Reported measurements

Experiment gives Ti3O5 (anosovite type I (low-temperature form), monoclinic) a monoclinic angle β of 91.55 °. Experiments find that LiGaGe2O6 (pyroxene) has a monoclinic angle β of 108.88 °. Experiments find that N2H5BF4 has a monoclinic angle β of 112.87 °. Experiment gives Ag2In2GeSe6 a monoclinic angle β of 109.5 °. Experiments find that RbTa(PO4)2 has a monoclinic angle β of 93.18 °. Experiments find that PdAl2Cl8 has a monoclinic angle β of 96.4 °. Experiments find that Mn2P2O7 has a monoclinic angle β of 102.67 °. Experiment gives NH4CuCl3 a monoclinic angle β of 96.43 °.